Laboratory data

formula	density (experimental) [g/cm³]
BeAlSiO4(OH) (euclase, specific gravity)	3.05
Pu2S3 (I-43d, Th3P4 type, from X-ray cell; phase range Pu2S3 to Pu3S4)	8.41
CaS2O3(H2O)6 (triclinic, 289 K)	1.873
As2S3 (amorphous)	3.187
Li3AlN2 (antifluorite type)	2.33
BaAl3(PO4)2(OH)5(H2O) (gorceixite)	3.1
Al2(SO4)3(H2O)18 (290 K)	1.6913
MnSO4(H2O) (C2/c, monoclinic, kieserite type)	2.942
Ba(La0.67W0.33)O3 (perovskite, from unit-cell volume)	7.129
Fe3O4 (magnetite, pure, 298 K)	5.18
Ti (initial density of shock-wave sample, 298 K)	4.528
MgV3O8 (orthorhombic, observed)	3.39